Measured properties

| compound | elastic constant C44 [GPa], measured |
|---|---|
| KF (Fm-3m, rocksalt, low-temperature limit) | 12 |
| Mg | 16 |
| Mo (adiabatic, 300 K) | 107 |
| Co (hexagonal) | 75 |